{"formula": "CdS (film, chemical-bath CdS on co-evaporated CIGS, Cu-poor interface, band bending corrected, with CuIn0.8Ga0.2Se2, CuIn0.8Ga0.2Se2's edge is higher)", "source": "experimental", "size of the valence band offset [eV]": 0.7}
{"formula": "GaN ((0001) face, MgO on GaN(0001), with MgO)", "source": "experimental", "size of the valence band offset [eV]": 1.06}
{"formula": "SiO2 (amorphous, film, (001) face, face is that of the Si substrate, with Si, Si's edge is higher)", "source": "experimental", "size of the valence band offset [eV]": 4.53}
{"formula": "MgO (MgO film on n-type Ge(001), with Ge, Ge's edge is higher)", "source": "experimental", "size of the valence band offset [eV]": 3.68}
{"formula": "CuInSe2 (chalcopyrite, with CuInTe2)", "source": "experimental", "size of the valence band offset [eV]": 0.85}
{"formula": "Gd2O3 (film, oxide grown by MBE, with GaAs, GaAs's edge is higher)", "source": "experimental", "size of the valence band offset [eV]": 2.9}
{"formula": "Si ((110) face, Si overlayer on cleaved GaP(110), no Al intralayer, with GaP)", "source": "experimental", "size of the valence band offset [eV]": 0.85}
{"formula": "Si (approximate, amorphous gate oxide on Si, with SiO2, Si's edge is higher)", "source": "experimental", "size of the valence band offset [eV]": 4.9}
{"formula": "GaSb (with AlSb)", "source": "experimental", "size of the valence band offset [eV]": 0.3}
{"formula": "GaAs (strained, lattice-mismatched interface, with InAs, InAs's edge is higher)", "source": "experimental", "size of the valence band offset [eV]": 0.17}
{"formula": "Ge ((111) face, thin Ge overlayer on (111) Si, varies with sample preparation, probably not pseudomorphic, with Si, Ge's edge is higher)", "source": "experimental", "size of the valence band offset [eV]": 0.2}
{"formula": "CdSe (film, with ZnTe, ZnTe's edge is higher)", "source": "experimental", "size of the valence band offset [eV]": 0.64}